By experiment, one obtains for Al0.9908Mo0.0092 (rapidly quenched foil, 3.2 wt% Mo, 673 K) a linear thermal expansion coefficient of 20.49 10⁻⁶/K.
By experiment, one obtains for NaPO3 (amorphous) a linear thermal expansion coefficient of 25 10⁻⁶/K.
Measurements on Cr (mean up to 100 C) yield a linear thermal expansion coefficient of 6.1 10⁻⁶/K.
Measurements on ZrMo2O8 (trigonal, along a, 298 to 473 K) yield a linear thermal expansion coefficient of -1.1 10⁻⁶/K.
Measurements on ZrB2 (ceramic, mean up to the stated temperature) yield a linear thermal expansion coefficient of 7 10⁻⁶/K.
Measurements on Mg2SiO4 (forsterite, 373 to 1273 K) yield a linear thermal expansion coefficient of 12 10⁻⁶/K.
By experiment, one obtains for Mg2Al4Si5O18 (cordierite, mean linear, 298 to 973 K) a linear thermal expansion coefficient of 2.6 10⁻⁶/K.
By experiment, one obtains for SiC (ceramic, density 3.1 g/cm3, 298 to 1273 K) a linear thermal expansion coefficient of 4.3 10⁻⁶/K.
Measurements on Cd (along c, 4 K) yield a linear thermal expansion coefficient of 0.09 10⁻⁶/K.
By experiment, one obtains for Mn3Zn0.9Si0.1N (polycrystal, antiperovskite, mean below 150 K) a linear thermal expansion coefficient of 1.06 10⁻⁶/K.
Measurements on Pb (291 K) yield a linear thermal expansion coefficient of 28.8 10⁻⁶/K.
By experiment, one obtains for CeO2 (cubic) a linear thermal expansion coefficient of 10.6 10⁻⁶/K.